Values from experiment

## Mg (along a, 100 K)
Measured results
linear thermal expansion coefficient: 15.3 10⁻⁶/K

## As (trigonal, in the basal plane, 283 K)
Measured results
linear thermal expansion coefficient: 1.2 10⁻⁶/K

## La9.67Si5AlO26 (P63, ceramic, apatite, 97.4% dense, 373 to 1173 K)
Measured results
linear thermal expansion coefficient: 9.92 10⁻⁶/K

## MgO (cubic)
Measured results
linear thermal expansion coefficient: 11.6 10⁻⁶/K

## Al6Si2O13 (273 to 373 K)
Measured results
linear thermal expansion coefficient: 3.8 10⁻⁶/K

## Au (approximate value)
Measured results
linear thermal expansion coefficient: 14 10⁻⁶/K

## ZnO (average coefficient)
Measured results
linear thermal expansion coefficient: 4 10⁻⁶/K

## Cr2O3 (along a)
Measured results
linear thermal expansion coefficient: 8.1 10⁻⁶/K

## MgSiO3 (clinoenstatite, mean up to 1000 C, approximate)
Measured results
linear thermal expansion coefficient: 13.5 10⁻⁶/K

## Ta (298 K)
Measured results
linear thermal expansion coefficient: 6.4 10⁻⁶/K

## TlCl
Measured results
linear thermal expansion coefficient: 52.7 10⁻⁶/K

## Al (500 K)
Measured results
linear thermal expansion coefficient: 27 10⁻⁶/K

## SiO2 (quartz, along c, 273 to 353 K)
Measured results
linear thermal expansion coefficient: 7.97 10⁻⁶/K

## SiO2 (amorphous, film, ion-beam sputtered, annealed at 350 C)
Measured results
linear thermal expansion coefficient: 0.551 10⁻⁶/K

## C (graphite, 100 K)
Measured results
linear thermal expansion coefficient: 4.9 10⁻⁶/K

## WC (298 to 1273 K)
Measured results
linear thermal expansion coefficient: 4.92 10⁻⁶/K

## Rh (Fm-3m, fcc, 273 to 373 K)
Measured results
linear thermal expansion coefficient: 8 10⁻⁶/K

## B12As2 (powder, rhombohedral, along c, 298 to 1123 K)
Measured results
linear thermal expansion coefficient: 5.3 10⁻⁶/K

## Pb (polycrystal, cast, on heating, 293 to 373 K)
Measured results
linear thermal expansion coefficient: 29 10⁻⁶/K

## Al2O3 (ceramic, with 2% Y2O3, 92.5% dense, 298 to 673 K)
Measured results
linear thermal expansion coefficient: 8 10⁻⁶/K

## La0.55Sr0.4Co0.2Fe0.8O3 (A-site deficient, oxygen nonstoichiometric, 973 K)
Measured results
linear thermal expansion coefficient: 14.2 10⁻⁶/K

## CuI (300 to 875 K)
Measured results
linear thermal expansion coefficient: 25.2 10⁻⁶/K

## Pb (553 K)
Measured results
linear thermal expansion coefficient: 34.3 10⁻⁶/K

## Sn (electrodeposit)
Measured results
linear thermal expansion coefficient: 20 10⁻⁶/K

## V5Si3 (tetragonal)
Measured results
linear thermal expansion coefficient: 9.36 10⁻⁶/K

## Cu (273 to 373 K)
Measured results
linear thermal expansion coefficient: 16.74 10⁻⁶/K

## Th0.941U0.059O2 (powder, 6 wt% UO2, average lattice expansion, along a)
Measured results
linear thermal expansion coefficient: 10.37 10⁻⁶/K

## SiC (ceramic, typical engineering ceramic, 293 to 673 K)
Measured results
linear thermal expansion coefficient: 3.5 10⁻⁶/K

## Mo0.99Ti0.01 (provisional values, well-annealed alloy, 0.5 wt% Ti, 1400 K)
Measured results
linear thermal expansion coefficient: 7.2 10⁻⁶/K

## Ag (Fm-3m, fcc, 290 K)
Measured results
linear thermal expansion coefficient: 18.62 10⁻⁶/K

## Cu6Sn5 (298 K)
Measured results
linear thermal expansion coefficient: 16.3 10⁻⁶/K

## SiO2 (quartz, foundry sand, 99% SiO2, mean over range including alpha-beta transition, 293 to 873 K)
Measured results
linear thermal expansion coefficient: 24 10⁻⁶/K